Measured properties

[measured] Mn (from specific heat at half the Dulong-Petit value, calorimetric): Debye temperature = 400 K
[measured] Sb (from low-temperature heat capacity, calorimetric): Debye temperature = 211 K
[measured] Al (fit of heat capacity over whole temperature range, calorimetric): Debye temperature = 398 K
[measured] W (from specific heat at very low temperatures, calorimetric): Debye temperature = 405 K
[measured] MgO (from heat capacity at T near half theta, calorimetric): Debye temperature = 800 K
[measured] PbF2 (Fm-3m, fluorite, from Hill average velocities, elastic, 300 K): Debye temperature = 221.2 K
[measured] Mg0.6Fe1.4SiO4 (Fd-3m, spinel (γ), mean over 350-700 K, from heat capacity, calorimetric, 350 to 700 K): Debye temperature = 821 K
[measured] C (Fd-3m, diamond, calorimetric): Debye temperature = 1840 K
[measured] Al61.4Cu25.4Fe13.2 (icosahedral quasicrystal, Mackay-type, calorimetric): Debye temperature = 536 K
[measured] Co (chosen to fit specific heat at 100-300 K, calorimetric, 100 to 300 K): Debye temperature = 385 K
[measured] Zn (Bloch-Grüneisen fit, high-temperature value (theta/3 to theta), resistivity): Debye temperature = 175 K
[measured] COS (from low-temperature heat capacity, calorimetric): Debye temperature = 95 K
[measured] Li (bcc, deduced assuming 50% hcp phase after cooling, calorimetric, 60 K): Debye temperature = 371 K
[measured] Ti (low-temperature value): Debye temperature = 420 K
[measured] Cr (from data between one third of the Debye temperature and the Debye temperature, resistivity): Debye temperature = 485 K
[measured] U (orthorhombic (α), elastic, 0 K): Debye temperature = 246 K
[measured] FeS2 (calorimetric): Debye temperature = 645 K
[measured] La0.35Y0.65: Debye temperature = 205 K
[measured] Hg5In2Te8 (elastic): Debye temperature = 142 K
[measured] NbN0.63C0.27 (Fm-3m, B1, computed per mole of metal atoms only, calorimetric): Debye temperature = 371 K
[measured] TaC (per gram-atom of alloy, calorimetric): Debye temperature = 616 K
[measured] I8Sn19.3Cu1.7Zn3P19.9 (type-I clathrate, from thermal expansion): Debye temperature = 280 K
[measured] NaCl (Fm-3m, rocksalt, Debye-function fit to heat capacity data, calorimetric): Debye temperature = 281 K
[measured] Pb (Fm-3m, fcc, bulk value): Debye temperature = 90.3 K